Reported measurements

Q: What volume thermal expansion coefficient has been measured for C (diamond, 293 K)?
A: 3 10⁻⁶/K.

Q: What volume thermal expansion coefficient has been measured for CaMgSi2O6 (C2/c, diopside, 297 to 1273 K)?
A: 33 10⁻⁶/K.

Q: What volume thermal expansion coefficient has been measured for CsI (mean over range, 303 to 348 K)?
A: 165 10⁻⁶/K.

Task: give the experimental result for BeO (P63mc, wurtzite).
Answer: volume thermal expansion coefficient 18 10⁻⁶/K

Q: What volume thermal expansion coefficient has been measured for Ti (293 K)?
A: 27 10⁻⁶/K.

Q: What volume thermal expansion coefficient has been measured for (Mg0.8Fe0.2)2SiO4 (Fd-3m, spinel, in vacuum, from Grüneisen-theory fit to measured V/V0, 294 K)?
A: 18 10⁻⁶/K.

Q: What volume thermal expansion coefficient has been measured for Bi (293 to 513 K)?
A: 40 10⁻⁶/K.

Task: give the experimental result for Pb (240 K).
Answer: volume thermal expansion coefficient 84 10⁻⁶/K

Task: give the experimental result for Al (600 K).
Answer: volume thermal expansion coefficient 84 10⁻⁶/K

Task: give the experimental result for Ca2Al2SiO7 (298 K).
Answer: volume thermal expansion coefficient 23 10⁻⁶/K

Task: give the experimental result for SiO2 (P42/mnm, stishovite, assessed from experimental data, 298 K).
Answer: volume thermal expansion coefficient 14 10⁻⁶/K

Task: give the experimental result for Cu (183 K).
Answer: volume thermal expansion coefficient 44 10⁻⁶/K